formula	linear thermal expansion coefficient (lab-measured) [10⁻⁶/K]
Cd (313 K)	30.69
Au (173 K)	13
Cr5B3 (1300 to 2300 K)	14.2
Ga2O3 (R-3c, powder, α (corundum), along c)	11
SiC (film, 1800 K)	5.5
SiO2 (low quartz (trigonal, called β in source))	12.3
Gd (12 K)	0.015
KZr2P3O12 (along c, 298 to 1273 K)	7.6